Reported measurements

composition	linear thermal expansion coefficient (lab-measured) [10⁻⁶/K]
NiTi (austenite)	11
Al2O3 (ceramic, α, 298 to 1273 K)	8.3
MgTi2O5 (orthorhombic, along b, 293 to 1293 K)	10.8
UO2 (mean value)	10.1
SiC (ceramic, pressureless sintered, 3.12 g/cm3, 293 to 1273 K)	4.9
Se (hexagonal, along c, 288 to 333 K)	-17.89
PbTh(VO4)2 (β, zircon type, tetragonal, along c, 873 K)	8.3
La0.8Ca0.2Cr0.9Co0.1O3 (ceramic, 1173 K)	11.65
Nb (Im-3m, bcc, 99.92% pure, 291 to 1073 K)	7.72
Cr (Im-3m, bcc (A2))	6.7
AlN (hexagonal)	4.84
Sr (Fm-3m, fcc, 283 K)	22.45
La0.2Sr0.7TiO3 (mean, in 5% H2, oxygen-deficient, 300 to 1273 K)	9.5
Pu (monoclinic, 293 to 313 K)	55
Ti3S (ξ, 293 K)	10.5
Se (300 K)	35
Al2SiO5 (sillimanite, along b, 298 to 1073 K)	6.6
ZnS (Irtran-2)	7.9
Zr0.942Y0.058O1.971 (ceramic, ZrO2 with 3 mol% Y2O3, 298 to 1723 K)	12.66
Cu	15.5
Al2O3 (298 to 1273 K)	8.4
MgAl2O4	8.1
LaS (cubic)	11.6
PbTe (Fm-3m, rock salt, 100 K)	17.7
ZnO (along c, 300 K)	3
In (average value)	30
RbHSO4 (along b, 100 K)	30
LaB6 (true coefficient, from linear fit in T over 273-973 K, 473 K)	6.19
Cu (mean of 13 runs on a rod, 296.7 to 323.3 K)	17.405
ZrB2 (polycrystal, 298 to 1273 K)	6
Zr (α, along c, 293 K)	6.389
KNO3 (II, tensor component alpha11, 93 to 293 K)	136